| formula | formation enthalpy [kJ/mol], experimental |
|---|---|
| CoF3 | -790.78 |
| NiBr2 (298 K) | -226.7 |
| CaAl2Si4O12(H2O)2 (wairakite, 298.15 K) | -6608.9 |
| Fe2TiO4 (ulvöspinel, 298 K) | -1497.5 |
| YbCl3 (monoclinic, 298 K) | -961.1 |
| Ca2SiO4 (larnite, 298 K) | -2307 |
| UO2F2 (298 K) | -1648.1 |
| HgCl (298 K) | -132 |
| HBO2 (298.15 K) | -794.25 |
| ZrC (298 K) | -184.5 |
| ZnFe2O4 | -1169.4 |
| ZnSO4 (Pnma, orthorhombic, 298 K) | -982.8 |
| MnSO4 (Cmcm, orthorhombic, 298 K) | -1063 |
| Al2O3 (298 K) | -1672.8 |
| ThS2 (298 K) | -626.3 |
| Ag2S (rhombic, 298 K) | -32.59 |
| NaReO4 | -1043.5 |
| CrO3 (298 K) | -579.9 |
| MgS (298.15 K) | -346 |
| TlCl3 (monoclinic, 298 K) | -315 |
| NH4I (Fm-3m, rock-salt (B1), 298 K) | -202.1 |
| ScPd (298 K) | -179 |
| MgH2 | -74.6 |
| CaSO4 (α, soluble form, 298 K) | -1425.2 |
| CdS (α (hexagonal), 298 K) | -162 |
| Pt2Br6 | -261 |
| Nd2S3 (orthorhombic, 298 K) | -1125.5 |
| UO2F2 (trigonal, 298 K) | -1650 |
| HfC (Fm-3m, NaCl type) | -219 |
| SiO2 (coesite) | -906 |
| CaAl2O4 (monoclinic) | -2323 |
| Cu5FeS4 (tetragonal, 298 K) | -380.3 |